Experiments find that CaCO3 (R-3c, calcite, along c, 298 K) has a static permittivity of 8.
Experiment gives BaSO4 (baryte, along a) a static permittivity of 7.62.
Experiment gives Hf0.008Zr0.992TiO4 (ceramic, high-temperature form (α-PbO2 type), at 50.12 kHz, 98% dense) a static permittivity of 46.6.
Experiment gives BaTiO3 (tetragonal 4mm, unclamped, along c) a static permittivity of 135.
Experiments find that Pb0.988(Ti0.48Zr0.52)0.976Nb0.024O3 (ceramic, perovskite, tetragonal, poled, free (constant stress), perpendicular to poling axis, in the basal plane) has a static permittivity of 1730.
Experiment gives SiO2 (quartz, constant stress (unclamped), in the basal plane) a static permittivity of 4.52.
Experiment gives GeSe (along c, 298 K) a static permittivity of 25.8.
Experiments find that Zr0.91Sn0.09TiO4 (ceramic, alpha-PbO2 type, at 8.7 GHz) has a static permittivity of 38.6.
Experiments find that HfO2 (film, approximate, 5 nm nominal film, high-frequency CV, corrected for 3 nm interfacial SiO2 assumed k 3.9, 298 K) has a static permittivity of 19.
Experiments find that BaMg0.25W0.25Ti0.5O3 (ceramic, microwave frequency) has a static permittivity of 31.
Experiments find that AlN (ceramic, at MHz, commercial sintered ceramic) has a static permittivity of 8.8.
Experiment gives BeO (ceramic, 99.5% BeO, at 1 MHz, 298 K) a static permittivity of 7.1.
Experiments find that BN (F-43m, zincblende, 300 K) has a static permittivity of 7.1.
Experiments find that Cr2O3 (at 1 kHz, in the basal plane, 298.5 K) has a static permittivity of 13.3.
Experiments find that Ba2YTaO6 (ceramic, microwave frequency) has a static permittivity of 37.3.
Experiments find that PbTiO3 (ceramic, poled ceramic, along poling axis, constant strain (clamped)) has a static permittivity of 133.
Experiments find that Pb0.55Bi0.45Ti0.55Sc0.225Fe0.225O3 (ceramic, perovskite) has a static permittivity of 1130.
Experiments find that Mg3La4Al44O75 (ceramic, microwave dielectric ceramic) has a static permittivity of 13.
Experiment gives Ba(NO2)2(H2O) (hexagonal, unclamped, along c) a static permittivity of 6.78.
Experiments find that TiO2 (ceramic, at 1 MHz, sintered, density 4.0 g/cm3) has a static permittivity of 85.
Experiment gives KCl (rounded value) a static permittivity of 5.
Experiment gives Ba3ZnNb2O9 (ceramic, perovskite, microwave frequency) a static permittivity of 40.
Experiments find that ZnTe (F-43m, zincblende, 300 K) has a static permittivity of 9.
Experiment gives BaTiO3 (P4mm, tetragonal, constant stress, [111]-poled engineered domains, 40 um domain size, along [111]) a static permittivity of 2185.